{"formula": "Zn2Cd2F6S (cubic structure)", "source": "experimental", "unit cell": "a = 10.67 Å"}
{"formula": "TiN (cubic, stoichiometric TiN1.0)", "source": "experimental", "unit cell": "a = 4.234 Å"}
{"formula": "NaAlSi3O8 (powder, high albite, natural, An1.0Or0.7, annealed at 1050 C)", "source": "experimental", "unit cell": "a = 8.159 Å, b = 12.861 Å, c = 7.11 Å"}
{"formula": "Ba3C60 (Pm-3n, powder, A15)", "source": "experimental", "unit cell": "a = 11.34 Å"}
{"formula": "TiH2 (fcc, made under electron beam, 1 Mrad/s)", "source": "experimental", "unit cell": "a = 4.461 Å"}
{"formula": "AlO(OH) (boehmite, gamma, 299 K)", "source": "experimental", "unit cell": "a = 12.227 Å, b = 3.7 Å, c = 2.866 Å"}
{"formula": "Pb2(UO2)(PO4)2 (parsonsite)", "source": "experimental", "unit cell": "a = 6.842 Å, b = 10.383 Å, c = 6.67 Å"}
{"formula": "NH4Sc(SO4)2 (P321, powder, trigonal, anhydrous alum type)", "source": "experimental", "unit cell": "a = 5.02 Å"}
{"formula": "Cr2B (D1_f (Mn4B type))", "source": "experimental", "unit cell": "a = 14.56 Å, b = 7.32 Å, c = 4.208 Å"}
{"formula": "Li0.5Fe1.25Cr1.25O4 (spinel)", "source": "experimental", "unit cell": "a = 8.29 Å"}
{"formula": "CeRhAl4Si2 (P4/mmm, KCu4S3 type)", "source": "experimental", "unit cell": "a = 4.22 Å, c = 8.01 Å"}
{"formula": "Co4Al2(OH)12CO3 (powder, hydrotalcite type, hydrated, interlayer water content not stated; aged coprecipitate)", "source": "experimental", "unit cell": "a = 3.052 Å, c = 22.144 Å"}
{"formula": "Ga0.254Al0.746PO4 (291 K)", "source": "experimental", "unit cell": "a = 4.931 Å, c = 10.964 Å"}
{"formula": "BaCo2Fe16O27 (P63/mmc, W-type)", "source": "experimental", "unit cell": "c = 32.84 Å"}
{"formula": "K2.4Ga2.4Si1.6S8 (tetragonal)", "source": "experimental", "unit cell": "a = 7.891 Å, c = 5.866 Å"}
{"formula": "Ho3Fe5O12 (Ia-3d, garnet)", "source": "experimental", "unit cell": "a = 12.38 Å"}